{"formula": "BeO (along c, 301 to 1022 K)", "source": "experimental", "linear thermal expansion coefficient [10⁻⁶/K]": 7.8}
{"formula": "Cu (oxygen-free, 99.95% Cu, 298 to 673 K)", "source": "experimental", "linear thermal expansion coefficient [10⁻⁶/K]": 18}
{"formula": "Ti3SiC2 (along a)", "source": "experimental", "linear thermal expansion coefficient [10⁻⁶/K]": 8.9}
{"formula": "BN (ceramic, hexagonal, hot-pressed, 97% BN, parallel to molding pressure, 297 to 1253 K)", "source": "experimental", "linear thermal expansion coefficient [10⁻⁶/K]": 7.5}
{"formula": "Y2W3O12 (orthorhombic, along b, 323 to 973 K)", "source": "experimental", "linear thermal expansion coefficient [10⁻⁶/K]": -8.7}
{"formula": "W (bcc)", "source": "experimental", "linear thermal expansion coefficient [10⁻⁶/K]": 4.4}
{"formula": "CeB6 (Pm-3m, D2_1, 298 K)", "source": "experimental", "linear thermal expansion coefficient [10⁻⁶/K]": 6.8}
{"formula": "VN (porosity 4.5%, 293 to 1373 K)", "source": "experimental", "linear thermal expansion coefficient [10⁻⁶/K]": 8.1}
{"formula": "Al2O3 (ceramic, 99.5% pure substrate, density 3.85 g/cm3, 298 to 1173 K)", "source": "experimental", "linear thermal expansion coefficient [10⁻⁶/K]": 7.7}
{"formula": "Ir (Fm-3m, fcc (A1), 273 to 373 K)", "source": "experimental", "linear thermal expansion coefficient [10⁻⁶/K]": 6.5}
{"formula": "Pd (approximate, 273 to 1273 K)", "source": "experimental", "linear thermal expansion coefficient [10⁻⁶/K]": 14}
{"formula": "Co (β, 800 K)", "source": "experimental", "linear thermal expansion coefficient [10⁻⁶/K]": 14}
{"formula": "Si3N4 (ceramic, density 3.2 g/cm3, 298 to 1273 K)", "source": "experimental", "linear thermal expansion coefficient [10⁻⁶/K]": 3.2}
{"formula": "W (fiber, 381 um diameter)", "source": "experimental", "linear thermal expansion coefficient [10⁻⁶/K]": 4.5}
{"formula": "VO2 (P42/mnm, rutile, in the basal plane, 653 K)", "source": "experimental", "linear thermal expansion coefficient [10⁻⁶/K]": 4.1}
{"formula": "Al4.48Si1.52O9.76 (mullite, undoped sinter-mullite, x = 0.24, along b, 573 to 1173 K)", "source": "experimental", "linear thermal expansion coefficient [10⁻⁶/K]": 7}
{"formula": "SiO2 (amorphous, type III silica glass, 273 to 1233 K)", "source": "experimental", "linear thermal expansion coefficient [10⁻⁶/K]": 0.49}
{"formula": "TaC (293 to 973 K)", "source": "experimental", "linear thermal expansion coefficient [10⁻⁶/K]": 6.2}
{"formula": "YBa2Cu3O7 (approximate, along a, 300 K)", "source": "experimental", "linear thermal expansion coefficient [10⁻⁶/K]": 6}
{"formula": "ZrW2O8 (α, 298 K)", "source": "experimental", "linear thermal expansion coefficient [10⁻⁶/K]": -9}
{"formula": "Zr2Be17 (polycrystal, 300 to 589 K)", "source": "experimental", "linear thermal expansion coefficient [10⁻⁶/K]": 10}
{"formula": "Mg (polycrystal, recommended, averaged from single-crystal data, 100 K)", "source": "experimental", "linear thermal expansion coefficient [10⁻⁶/K]": 15}
{"formula": "NdBa0.5Sr0.5Co2O5.3 (P4/mmm, ceramic, tetragonal double perovskite, mean, in air, 873 to 1173 K)", "source": "experimental", "linear thermal expansion coefficient [10⁻⁶/K]": 30}
{"formula": "TiO2 (typical value, along c)", "source": "experimental", "linear thermal expansion coefficient [10⁻⁶/K]": 8.3}